Values from experiment

## KCl (at 589 nm, at sodium D line, not extrapolated to infinite wavelength)
Measured results
electronic permittivity: 2.221

## HgTe (1.4e+18 carriers per cm³, n-type, background value at plasma edge, in 22.4 kG field, 296 K)
Measured results
electronic permittivity: 14

## KBr (square of refractive index)
Measured results
electronic permittivity: 2.33

## CaWO4 (I41/a, scheelite, along c)
Measured results
electronic permittivity: 3.75

## AgBr (square of refractive index)
Measured results
electronic permittivity: 4.6

## KBr
Measured results
electronic permittivity: 2.44

## Si (square of refractive index)
Measured results
electronic permittivity: 11.8

## AgInSe2 (I-42d, chalcopyrite, in the basal plane)
Measured results
electronic permittivity: 7.2

## Kr (solid, low-frequency optical dielectric constant of bulk solid)
Measured results
electronic permittivity: 1.88

## InSb (cubic)
Measured results
electronic permittivity: 15.3

## ZrO2 (from refractive index squared)
Measured results
electronic permittivity: 4.8

## ZnS (square of refractive index extrapolated to long wavelength)
Measured results
electronic permittivity: 5.13